Values from experiment

Researchers measured Fe2O3 (R-3c, hematite, corundum type, for Fe, 298 K) and found that its hyperfine field is 52 T.

When Fe3O4 (magnetite, sextet with isomer shift 0.67 mm/s, for Fe, 297 K) is measured, the hyperfine field is 46 T.

Researchers measured Fe3O4 (Fd-3m, powder, magnetite, octahedral site, in 1.1 T external field, for Fe, 298 K) and found that its hyperfine field is 45 T.

When Y3Fe5O12 (Ia-3d, garnet, d site, at liquid air temperature, for Fe) is measured, the hyperfine field is 46 T.

Researchers measured Fe4N (γ', site II (2 N neighbours), cube-face normal parallel to magnetization, for Fe) and found that its hyperfine field is 22 T.

When Fe3O4 (magnetite, octahedral site, stoichiometric, for Fe) is measured, the hyperfine field is 46 T.

Researchers measured Fe5Ge3 (P63/mmc, β, B8_2, 2a site, for Fe, 298 K) and found that its hyperfine field is 12 T.

When Gd3Ni7B2 (4(f) site, for Gd) is measured, the hyperfine field is 12 T.